Experimental results

formula & method & ordered moment [μB] \\
\hline
Pt3Fe (Pm-3m, ordered L12, for Fe) & experiment & 3 \\
UAsS (P4/nmm, for U) & experiment & 1.14 \\